By experiment, one obtains for Co3O4 (Fd-3m, spinel) a unit cell of a = 8.086 Å.

Measurements on CuYb (FeB type) yield a unit cell of a = 7.568 Å, b = 4.267 Å, c = 5.776 Å.

By experiment, one obtains for NiFe1.25Al0.75O4 (annealed) a unit cell of a = 8.233 Å.

Measurements on NbTe4 (tP10 subcell, subcell of the true structure) yield a unit cell of a = 6.499 Å, c = 6.837 Å.

Measurements on Ag3AuTe2 (I4132, petzite, cubic, 298 K) yield a unit cell of a = 10.38 Å.

Measurements on Ca0.2Sr0.8AlSiN3 (orthorhombic) yield a unit cell of a = 9.815 Å.

Measurements on ScNi3B (Pm-3m, antiperovskite) yield a unit cell of a = 3.776 Å.

By experiment, one obtains for YBa2Cu3O7 (orthorhombic, oxygen content given only as 7-x) a unit cell of a = 3.821 Å, b = 3.885 Å, c = 11.676 Å.

Measurements on Cs3W2Cl9 (hexagonal cell) yield a unit cell of a = 7.41 Å, c = 17.08 Å.

By experiment, one obtains for FeP (orthorhombic) a unit cell of a = 5.193 Å, c = 3.099 Å.

Measurements on CsSnI3 (Pm-3m, α, cubic perovskite, high-temperature phase, stable above 426 K) yield a unit cell of a = 6.219 Å.

By experiment, one obtains for YbNi2B2C (I4/mmm, 298 K) a unit cell of c = 10.607 Å.

By experiment, one obtains for V0.25Pt0.75O2 (powder, orthorhombic CaCl2 type) a unit cell of a = 4.455 Å, b = 4.553 Å, c = 3.092 Å.

Measurements on Ag2In2GeS6 yield a unit cell of a = 12.209 Å, b = 7.212 Å, c = 12.198 Å.

Measurements on Ta (bcc) yield a unit cell of a = 3.302 Å.

Measurements on Ni2SiO4 (Fd-3m, γ (spinel), 296 K) yield a unit cell of a = 8.043 Å.

Measurements on BaTiO3 (Pm-3m, cubic perovskite, above the Curie point) yield a unit cell of a = 4.009 Å.

By experiment, one obtains for Cu0.5Fe0.5Rh2S4 (spinel) a unit cell of a = 9.85 Å.

Measurements on MgAl2(PO4)2(OH)2(H2O)8 (gordonite) yield a unit cell of a = 5.24 Å, b = 10.49 Å, c = 6.96 Å.

Measurements on BaSnO3 (Pm-3m, cubic perovskite) yield a unit cell of a = 4.115 Å.

By experiment, one obtains for LiInSe2 (as-grown yellow crystal) a unit cell of a = 7.192 Å, b = 8.412 Å, c = 6.793 Å.

By experiment, one obtains for PtP2 (cubic) a unit cell of a = 5.694 Å.

By experiment, one obtains for Tl4Bi2S5 (orthorhombic, synthetic, Pnam setting) a unit cell of a = 16.76 Å, b = 17.4 Å, c = 4.09 Å.

By experiment, one obtains for KMg0.8Fe1.1Al0.1Si4O10(OH)2 (celadonite) a unit cell of a = 5.223 Å, b = 9.047 Å, c = 10.197 Å.